Reported measurements

Researchers measured Dy (hexagonal, 298 K) and found that its elastic constant C13 is 22.33 GPa. Researchers measured Al2O3 (sapphire) and found that its elastic constant C13 is 111 GPa. Researchers measured BeO (P63mc, wurtzite, 298 K) and found that its elastic constant C13 is 88.5 GPa. Researchers measured Cd (P63/mmc, hcp) and found that its elastic constant C13 is 40.6 GPa. When LiTaO3 (constant electric field, 298 K) is measured, the elastic constant C13 is 81.1 GPa. Researchers measured BeO (P63mc, bromellite) and found that its elastic constant C13 is 88 GPa. When Ti (P63/mmc, hcp, 573 K) is measured, the elastic constant C13 is 69.2 GPa. Researchers measured Al2O3 (sapphire, 298 K) and found that its elastic constant C13 is 110.9 GPa. Researchers measured CsH2AsO4 (tetragonal) and found that its elastic constant C13 is 1.33 GPa. Researchers measured La2CuO4 (orthorhombic, axis 3 normal to Cu-O planes; in-plane axes 1 and 2 not distinguished, 297 K) and found that its elastic constant C13 is 72.7 GPa. Researchers measured Cd and found that its elastic constant C13 is 38.3 GPa. Researchers measured SiO2 (β-SiO2 (hexagonal), 873 K) and found that its elastic constant C13 is 33 GPa. When ZnS (hexagonal) is measured, the elastic constant C13 is 46 GPa. When Fe2SiO4 (550 K) is measured, the elastic constant C13 is 96.6 GPa. Researchers measured Fe2SiO4 (fayalite (olivine), adiabatic, recommended values, 298 K) and found that its elastic constant C13 is 92 GPa. Researchers measured Bi2ZnB2O7 (orthorhombic, 298 K) and found that its elastic constant C13 is 63 GPa.